As measured, PbZn0.2933Nb0.5867Ti0.12O3 (at 633 nm, tetragonal, effective rc = r33-(no/ne)^3 r13, low-frequency (unclamped), poled) is found to have a Pockels coefficient of 165 pm/V.
KH2PO4 (at 556 nm, component printed as r3, 295 K) was studied experimentally, and its Pockels coefficient equals -10 pm/V.
As measured, K1.2Li0.8Nb2O6 (at 633 nm, tetragonal (4mm), r13, unclamped) is found to have a Pockels coefficient of 9 pm/V.
SrS2O6(H2O)4 (trigonal, r11) was studied experimentally, and its Pockels coefficient equals 0.1 pm/V.
KNbO3 (at 633 nm, orthorhombic mm2, r13, unclamped) was studied experimentally, and its Pockels coefficient equals 28 pm/V.
As measured, LiTaO3 (at 633 nm, r13, clamped (high frequency)) is found to have a Pockels coefficient of 7.5 pm/V.
As measured, Ba2NaNb5O15 (at 633 nm, orthorhombic, r51, unclamped, 298 K) is found to have a Pockels coefficient of 90 pm/V.
As measured, LiNbO3 (at 1150 nm, trigonal 3m, effective rc = r33 - (no/ne)^3 r13, unclamped) is found to have a Pockels coefficient of 19 pm/V.
As measured, ZnGeP2 (I-42d, at 3390 nm, r63, unclamped, 298 K) is found to have a Pockels coefficient of -0.8 pm/V.
As measured, CdTe (at 1000 nm, cubic, point group -43m, r41) is found to have a Pockels coefficient of 4.5 pm/V.
As measured, ZnTe (at 690 nm, cubic, -43m, r41, unclamped) is found to have a Pockels coefficient of 4 pm/V.
LiNbO3 (at 633 nm, r33, unclamped, 10.7% MgO-doped) was studied experimentally, and its Pockels coefficient equals 36 pm/V.
As measured, KH2PO4 (r63, unclamped, 298 K) is found to have a Pockels coefficient of 10 pm/V.
As measured, LiTaO3 (at 633 nm, r33, unclamped (low frequency)) is found to have a Pockels coefficient of 30 pm/V.
As measured, ZnTe (F-43m, at 590 nm, zincblende, r41, unclamped) is found to have a Pockels coefficient of 4.5 pm/V.
Ba2NaNb5O15 (point group mm2, r23, unclamped) was studied experimentally, and its Pockels coefficient equals 13 pm/V.
As measured, (NH4)H2PO4 (at 546 nm) is found to have a Pockels coefficient of 8.6 pm/V.
BaTiO3 (r13, clamped, 298 K) was studied experimentally, and its Pockels coefficient equals 8 pm/V.
As measured, LiNbO3 (at 633 nm, r33, clamped and unclamped equal, absolute value, congruent, doped 2 mol% ZrO2) is found to have a Pockels coefficient of 24 pm/V.
ZnTe (at 590 nm, cubic, -43m, r41, unclamped) was studied experimentally, and its Pockels coefficient equals 4.5 pm/V.
RbH2AsO4 (tetragonal, r63) was studied experimentally, and its Pockels coefficient equals 13 pm/V.
ZnTe (at 590 nm, r41, clamped) was studied experimentally, and its Pockels coefficient equals 4.2 pm/V.
As measured, KH2PO4 (r63) is found to have a Pockels coefficient of 10 pm/V.
As measured, LiNbO3 (R3c, at 632.8 nm, r13, congruent composition) is found to have a Pockels coefficient of 9.6 pm/V.